Values from experiment

ZnS (hexagonal, 293 K) by measurement -> elastic constant C11 131.2 GPa
Ti0.728Nb0.233Zr0.019Ta0.007O0.013 (Im-3m, β (bcc)) by measurement -> elastic constant C11 134.5 GPa
KAlSi3O8 (monoclinic, unique axis along z) by measurement -> elastic constant C11 66 GPa
Cu2Mg by measurement -> elastic constant C11 123 GPa
Li (298 K) by measurement -> elastic constant C11 14.2 GPa
Co (hexagonal, 298 K) by measurement -> elastic constant C11 306.3 GPa
CsIn(SO4)2(H2O)12 (alum) by measurement -> elastic constant C11 29.57 GPa
Ar (Fm-3m, fcc, 0 K) by measurement -> elastic constant C11 4.39 GPa
Er by measurement -> elastic constant C11 84.1 GPa
LiH (natural Li isotopes, adiabatic, 298 K) by measurement -> elastic constant C11 65.31 GPa
KCl (extrapolated to 0 K, 0 K) by measurement -> elastic constant C11 48.3 GPa
Cu0.518Zn0.482 (β, adiabatic, 298 K) by measurement -> elastic constant C11 127.9 GPa
Ti0.716Cr0.284 (Im-3m, bcc, 300 K) by measurement -> elastic constant C11 159.1 GPa
AgBr (Fm-3m, NaCl type, 300 K) by measurement -> elastic constant C11 56.1 GPa
Mg2SiO4 (γ) by measurement -> elastic constant C11 327 GPa
Si (Fd-3m, diamond, adiabatic, 298 K) by measurement -> elastic constant C11 165.77 GPa
Fe3O4 (298 K) by measurement -> elastic constant C11 273 GPa
Mg0.8Fe0.2SiO3 (orthorhombic pyroxene, 298 K) by measurement -> elastic constant C11 231 GPa
TlAl(SO4)2(H2O)12 (298 K) by measurement -> elastic constant C11 28.85 GPa
MgO by measurement -> elastic constant C11 310 GPa
MgSiO3 (perovskite, orthorhombic, adiabatic, 298 K) by measurement -> elastic constant C11 515 GPa
MnF2 (P42/mnm, rutile) by measurement -> elastic constant C11 100.2 GPa
Sc (P63/mmc, α, hcp, 300 K) by measurement -> elastic constant C11 99.3 GPa
HoB6 (200 K) by measurement -> elastic constant C11 470 GPa
Ca by measurement -> elastic constant C11 22.8 GPa
InAs (F-43m, cubic ZnS structure) by measurement -> elastic constant C11 83.3 GPa
PbS (cubic, 300 K) by measurement -> elastic constant C11 127 GPa
Mg1.8Fe0.2SiO4 (olivine, 300 K) by measurement -> elastic constant C11 320.6 GPa
Mo (bcc) by measurement -> elastic constant C11 463 GPa
Ca (Fm-3m, α (Cu type, fcc)) by measurement -> elastic constant C11 22.8 GPa
Cu (500 K) by measurement -> elastic constant C11 161.5 GPa
Al4SiO8 (mullite, rounded value, 298 K) by measurement -> elastic constant C11 290 GPa